Reported measurements

Q: What elastic constant C66 has been measured for KH2AsO4 (tetragonal)?
A: 7.4 GPa.

Q: What elastic constant C66 has been measured for NH4LiSO4 (285.15 K)?
A: 16 GPa.

Q: What elastic constant C66 has been measured for Al2O3?
A: 166.7 GPa.

Q: What elastic constant C66 has been measured for TeO2?
A: 65.9 GPa.

Q: What elastic constant C66 has been measured for RbH2PO4 (tetragonal, 299 K)?
A: 4 GPa.

Q: What elastic constant C66 has been measured for NH4H2AsO4 (293 K)?
A: 6.2 GPa.

Task: give the experimental result for Na0.396K0.005Mg0.537Ca0.550Fe0.072Cr0.022Ti0.007Mn0.001Al0.433Si1.971O6 (omphacite, hydrous, ~710 ppm water, 298 K).
Answer: elastic constant C66 76 GPa

Q: What elastic constant C66 has been measured for BaTiO3 (ceramic, poled ceramic, poling axis = 3)?
A: 42.4 GPa.

Task: give the experimental result for K2.89Li1.55Nb5.11O15 (tetragonal, constant electric field).
Answer: elastic constant C66 70 GPa

Task: give the experimental result for Ti (P63/mmc, hcp, 298 K).
Answer: elastic constant C66 35.2 GPa

Q: What elastic constant C66 has been measured for NiZr2 (I4/mcm, CuAl2 (C16) type)?
A: 6 GPa.

Task: give the experimental result for U (α-U).
Answer: elastic constant C66 74.3 GPa

Q: What elastic constant C66 has been measured for Al2O3 (trigonal)?
A: 167 GPa.

Q: What elastic constant C66 has been measured for Mg0.94Fe0.06SiO3 (orthorhombic pyroxene, 298 K)?
A: 77.1 GPa.

Task: give the experimental result for La3Ga5SiO14 (P321, langasite, 293 K).
Answer: elastic constant C66 42 GPa

Q: What elastic constant C66 has been measured for ZnO (film, c-axis-oriented sputtered film on Al2O3, effective constants)?
A: 34 GPa.

Q: What elastic constant C66 has been measured for Mg1.84Fe0.15SiO4 (olivine)?
A: 79.7 GPa.

Task: give the experimental result for Pb0.988(Ti0.48Zr0.52)0.976Nb0.024O3 (ceramic, poled ceramic, constant field).
Answer: elastic constant C66 22.6 GPa

Q: What elastic constant C66 has been measured for RbTiOPO4?
A: 57 GPa.

Q: What elastic constant C66 has been measured for CaSO4 (anhydrite)?
A: 9.3 GPa.

Task: give the experimental result for (NH4)2BeF4 (190 K).
Answer: elastic constant C66 10.02 GPa

Q: What elastic constant C66 has been measured for MnF2 (100 K)?
A: 76.52 GPa.

Q: What elastic constant C66 has been measured for LiNbO3 (trigonal)?
A: 75 GPa.

Q: What elastic constant C66 has been measured for TeO2 (tetragonal 422)?
A: 66 GPa.